Experimental results

| compound | band gap [eV], measured |
|---|---|
| BP (F-43m, zincblende, 300 K) | 2.1 |
| GaP (F-43m, zincblende, 0 K) | 2.29 |
| Cu2EuGeS4 (trigonal) | 2.32 |
| CuGa2.5In2.5S4Se4 (film, spray-pyrolysed) | 1.4 |
| InN (wurtzite, MBE-grown, approximate value, optical absorption and luminescence) | 0.7 |
| Rb10Zn4Sn4S17 (cubic) | 3.21 |
| GaAs (0 K) | 1.45 |
| GaP (F-43m, zincblende, indirect, 298 K) | 2.27 |
| InSb (n-type, rounded value) | 0.2 |
| Cd3Bi10S18 | 1.69 |
| K0.3MoO3 (Peierls gap 2Δ of charge-density-wave state) | 0.15 |
| Zn3As2 (tetragonal) | 1.1 |
| Si (indirect) | 1.17 |
| CdTe (0 K) | 1.61 |
| BaTiO3 (bulk) | 3.1 |
| AlP (cubic) | 2.42 |
| CsZnHoTe3 (orthorhombic, approximate) | 2.12 |
| Se (amorphous, red amorphous, 300 K) | 2.1 |
| ZrTe5 (surface layer on cleaved bulk crystal terrace, approximate, scanning tunneling spectroscopy) | 0.1 |
| TiO2 (P42/mnm, film, rutile, approximate) | 3.1 |
| TiO2 (300 K) | 3.12 |
| AgBi2I7 (Fd-3m, film, cubic) | 1.87 |
| Si (guest-free clathrate Si136) | 1.9 |
| AlN (P63mc, ceramic, wurtzite) | 6.5 |
| GaP (F-43m, zincblende, conduction band minimum at X, 300 K) | 2.27 |
| CdSnAs2 (direct, absorption, 77 K) | 0.28 |
| NaBiO3 | 2.62 |
| Si (Fd-3m, diamond, 300 K) | 1.12 |
| Ga2O3 (C2/m, β, approximate) | 4.7 |
| SnS (film, p-type) | 1.3 |
| Cu2O (cubic, direct, parity-forbidden; at liquid helium temperature, 4.2 K) | 2.17 |
| GaAs (p-doped) | 1.4 |